Q: What bulk modulus has been measured for K (Im-3m, bcc, from stiffness constants)?
A: 3.59 GPa.

Task: give the experimental result for CaSO4(H2O)2 (gypsum, adiabatic, 298 K).
Answer: bulk modulus 42.5 GPa

Task: give the experimental result for Co2SiO4 (adiabatic, isotropic average, 500 K).
Answer: bulk modulus 144.3 GPa

Q: What bulk modulus has been measured for SiO2 (trigonal, Reuss value derived from single-crystal elastic constants, 293 K)?
A: 37.5 GPa.